Experiments find that ZnInF5(H2O)7 (triclinic) has a unit cell of a = 6.638 Å, b = 11.812 Å, c = 9.039 Å.
Experiments find that Sc2(SO4)3 (R-3, powder, rhombohedral) has a unit cell of a = 8.67 Å.
Experiments find that Zn2P2O7 (monoclinic) has a unit cell of a = 20.068 Å, b = 8.259 Å, c = 9.099 Å.
Experiment gives LiGaS2 a unit cell of b = 7.872 Å.
Experiments find that Mg2Al2SiO5(OH)4 (amesite-2H2, triclinic C1 cell, natural specimen) has a unit cell of a = 5.307 Å, b = 9.195 Å, c = 14.068 Å.
Experiment gives Bi0.9Gd0.1FeO3 (R3c, powder, rhombohedral R3c) a unit cell of a = 5.567 Å, c = 13.813 Å.
Experiments find that Tm2S3 (Ia-3, θ, Mn2O3 type) has a unit cell of a = 12.449 Å.
Experiment gives Ca3Nd7(SiO4)6O1.5 (P63/m, powder, apatite, 298 K) a unit cell of a = 9.541 Å, c = 7.013 Å.